Reported measurements

By experiment, one obtains for BaMgF4 (middle principal value) a refractive index of 1.5.

Measurements on Na2B4O7(H2O)10 (at 589 nm, borax, greatest principal value, 298 K) yield a refractive index of 1.5.

Measurements on NaMg2CrSi3O10 (P-1, at 589 nm, krinovite, greatest principal value) yield a refractive index of 1.8.

Measurements on LiNbO3 (at 632.8 nm, lithium-rich, along c, 293 K) yield a refractive index of 2.2.

By experiment, one obtains for SiO2 (P43212, at 589 nm, low cristobalite, along c) a refractive index of 1.5.

By experiment, one obtains for Al2SiO4F2 (at 589 nm, topaz, colourless, pegmatitic, least principal value) a refractive index of 1.6.

Measurements on NaAl(SO4)2(H2O)11 (at 589 nm, mendozite, synthetic, middle principal value) yield a refractive index of 1.5.

Measurements on Si (at 514 nm) yield a refractive index of 4.2.

Measurements on Mg1.6Fe0.4SiO4 (Pnma, at 589 nm, olivine, middle principal value) yield a refractive index of 1.7.

By experiment, one obtains for Au (at 633 nm) a refractive index of 0.15.

Measurements on Al2SiO5 (kyanite, single value for birefringent gem) yield a refractive index of 1.7.

Measurements on CaCuSi4O10 (at 589 nm, Egyptian blue, along c) yield a refractive index of 1.6.

By experiment, one obtains for Gd3Ga5O12 (at 589 nm, garnet) a refractive index of 2.

By experiment, one obtains for Pt(NH3)2Br2 (isomer with NH3 trans to Br, least principal value) a refractive index of 1.8.

By experiment, one obtains for UO2CO3(H2O)2 (at 589 nm, joliotite, middle principal value) a refractive index of 1.6.

Measurements on ZnS (F-43m, at 1240 nm, cubic) yield a refractive index of 2.3.

By experiment, one obtains for MgAl2O4 (at 589 nm, spinel, natural gem) a refractive index of 1.7.

By experiment, one obtains for CaWO4 (at 589 nm, scheelite) a refractive index of 1.9.

By experiment, one obtains for B2O3 (at 589 nm, in the basal plane) a refractive index of 1.6.

Measurements on AlAs0.56Sb0.44 (film, at 1300 nm, lattice-matched to InP) yield a refractive index of 3.1.

Measurements on Al6Si2O13 (mullite, single value for birefringent crystal) yield a refractive index of 1.6.

Measurements on SiO2 (amorphous, at 213.86 nm, synthetic fused silica, 293 K) yield a refractive index of 1.5.

By experiment, one obtains for TiO2 (P42/mnm, rutile, average, white pigment) a refractive index of 2.7.

Measurements on CuFe2(SO4)4(H2O)6 (at 589 nm, ransomite, middle principal value) yield a refractive index of 1.6.

Measurements on Ca5H2(AsO4)4(H2O)9 (at 589 nm, least principal value) yield a refractive index of 1.6.

Measurements on CaMg0.8Fe0.2SiO4 (at 589 nm, monticellite, least principal value) yield a refractive index of 1.7.

Measurements on NaBeSi3O7(OH) (at 589 nm, eudidymite, least principal value) yield a refractive index of 1.5.

By experiment, one obtains for CaTiSiO5 (titanite, red light, middle principal value) a refractive index of 1.9.

By experiment, one obtains for Na3VO4(H2O)10 (at 535 nm, along c) a refractive index of 1.6.

Measurements on H3BO3 (at 589 nm, triclinic, middle principal value) yield a refractive index of 1.5.

By experiment, one obtains for Ca10(PO4)6O (at 589 nm, voelckerite (apatite group)) a refractive index of 1.6.

By experiment, one obtains for Ca5(PO4)3F (P63/m, at 589 nm, fluorapatite, natural crystal, sodium light presumed, in the basal plane) a refractive index of 1.6.